Values from experiment

SNBr0.25 (brominated (SN)x, annealed at 85 C, second crystal) | measured | unit cell a = 3.92 Å, c = 7.74 Å
Np (β, high-temperature phase, above 280 C) | measured | unit cell a = 4.883 Å, c = 3.389 Å
CePdTl (P-62m, Fe2P type) | measured | unit cell a = 7.84 Å, c = 3.963 Å
KCrF3 (tetragonal perovskite type) | measured | unit cell a = 4.274 Å, c = 4.019 Å
AmI3 | measured | unit cell a = 7.42 Å, c = 20.55 Å
Tb2O3 (cubic) | measured | unit cell a = 10.7 Å
ZnO (P63mc, film, wurtzite) | measured | unit cell a = 3.239 Å, c = 5.189 Å
Th0.081La0.919O1.5405 (ψ1 (25H), approximate composition, hexagonal cell) | measured | unit cell a = 3.954 Å, c = 77.38 Å